Values from experiment

composition, source, magnetic order
GdAl2Si2, measured, antiferromagnetic
FeAsO4(H2O)0.75, measured, antiferromagnetic